Laboratory data

VO2 (monoclinic, short metal-metal separation in chain along c, for V-V) was studied experimentally, and its bond length equals 2.62 Å.
Ca(H2AsO4)2 (As to non-hydroxyl O, for As-O) was studied experimentally, and its bond length equals 1.65 Å.
As measured, Y1.12Bi1.88Fe5O12 (Ia-3d, garnet, dodecahedral mixed site average, shorter of two distances, for (Y,Bi)-O) is found to have a bond length of 2.379 Å.
As measured, WO2 (monoclinic MoO2 type, short cation-cation distance in alternating chain, for W-W) is found to have a bond length of 2.49 Å.
As measured, Cu10.4Hg1.6Sb4S12 (I-43m, schwatzite (mercurian tetrahedrite), for Sb-S) is found to have a bond length of 2.48 Å.
AlSc2 (P63/mmc, powder, Ni2In type, for Al-Sc) was studied experimentally, and its bond length equals 2.82 Å.
AgCl (Fm-3m, NaCl type (B1), for Ag-Cl) was studied experimentally, and its bond length equals 2.774 Å.
As measured, Cs2Ti4Nb6Cl18O6 (mean, apical (outer) Cl ligand, for Nb-Cl) is found to have a bond length of 2.583 Å.
As measured, VCrO4 (Cmcm, shorter of two distances, for V-O) is found to have a bond length of 1.72 Å.
CoUO4 (Imma, shortest U-O bonds, for U-O) was studied experimentally, and its bond length equals 1.92 Å.
As measured, Zr (P63/mmc, hcp, for Zr-Zr) is found to have a bond length of 3.16 Å.
As measured, RhTe (P63/mmc, NiAs type, for Rh-Te) is found to have a bond length of 2.7 Å.
As measured, RhP3 (Im-3, skutterudite, shorter side of pnicogen rectangle, for P-P) is found to have a bond length of 2.227 Å.
NiCl2(H2O)4 (P4/mmm, tetragonal, Ni to water in Ni(H2O)6 octahedra, for Ni-O) was studied experimentally, and its bond length equals 2.13 Å.
YNi2 (Fd-3m, C15 Laves, for Ni-Y) was studied experimentally, and its bond length equals 2.98 Å.
HNaBeSi3O8 (Pnma, epididymite, shortest of four, Be-O(9), for Be-O) was studied experimentally, and its bond length equals 1.586 Å.